{"formula": "Np (α-Np, 293 K)", "source": "experimental", "resistivity [μΩ cm]": 122}
{"formula": "Cu (annealed, 293 K)", "source": "experimental", "resistivity [μΩ cm]": 1.67}
{"formula": "Hg (rhombohedral, in the basal plane, 200 K)", "source": "experimental", "resistivity [μΩ cm]": 19.71}
{"formula": "Pt0.91W0.09 (8.5 wt% W alloy)", "source": "experimental", "resistivity [μΩ cm]": 74}
{"formula": "W (2800 K)", "source": "experimental", "resistivity [μΩ cm]": 84.7}
{"formula": "Cu (77 K)", "source": "experimental", "resistivity [μΩ cm]": 0.18}
{"formula": "C36K (stage 3, along c)", "source": "experimental", "resistivity [μΩ cm]": 16000}
{"formula": "Al (bulk value)", "source": "experimental", "resistivity [μΩ cm]": 2.6}
{"formula": "Pr (ideal, residual resistivity subtracted, 150 K)", "source": "experimental", "resistivity [μΩ cm]": 46}
{"formula": "AuCu3 (ordered, slow cooled from 400 C, before irradiation)", "source": "experimental", "resistivity [μΩ cm]": 4.6}
{"formula": "Pt (hard platinum, 293 K)", "source": "experimental", "resistivity [μΩ cm]": 10}
{"formula": "W (bulk metal, 273 K)", "source": "experimental", "resistivity [μΩ cm]": 4.89}
{"formula": "W (probably heavily worked wire, 293 K)", "source": "experimental", "resistivity [μΩ cm]": 5.5}
{"formula": "Os (P63/mmc, polycrystal, hcp, 295 K)", "source": "experimental", "resistivity [μΩ cm]": 9.1}
{"formula": "W2C (hexagonal)", "source": "experimental", "resistivity [μΩ cm]": 81}
{"formula": "Cd (294 K)", "source": "experimental", "resistivity [μΩ cm]": 7.55}
{"formula": "Ag (273 K)", "source": "experimental", "resistivity [μΩ cm]": 1.561}
{"formula": "Pt0.861Cu0.139 (disordered solid solution)", "source": "experimental", "resistivity [μΩ cm]": 37.8}
{"formula": "Al (99.96% pure, 293 K)", "source": "experimental", "resistivity [μΩ cm]": 2.655}
{"formula": "TiSi2 (film, formed by reacting metal on polysilicon)", "source": "experimental", "resistivity [μΩ cm]": 15}
{"formula": "Hg (solid, along a, 227.7 K)", "source": "experimental", "resistivity [μΩ cm]": 23.5}
{"formula": "Na (residual resistivity subtracted, 200 K)", "source": "experimental", "resistivity [μΩ cm]": 2.874}
{"formula": "Mg (conductivity, 298 K)", "source": "experimental", "resistivity [μΩ cm]": 4.29}
{"formula": "ZrAl (293 K)", "source": "experimental", "resistivity [μΩ cm]": 105}
{"formula": "Cu0.157Pd0.843 (273 K)", "source": "experimental", "resistivity [μΩ cm]": 28.9}
{"formula": "C16HNO3 (conductivity, stage 2, in the basal plane, 300 K)", "source": "experimental", "resistivity [μΩ cm]": 2.86}
{"formula": "Rh", "source": "experimental", "resistivity [μΩ cm]": 4.29}
{"formula": "HfN (298 K)", "source": "experimental", "resistivity [μΩ cm]": 33}
{"formula": "Cd (298 K)", "source": "experimental", "resistivity [μΩ cm]": 7.69}
{"formula": "Cu0.7153Pd0.2847 (300 K)", "source": "experimental", "resistivity [μΩ cm]": 21.92}
{"formula": "Pd0.95Cr0.05", "source": "experimental", "resistivity [μΩ cm]": 24.7}
{"formula": "Sb (residual resistivity subtracted, 80 K)", "source": "experimental", "resistivity [μΩ cm]": 7.2}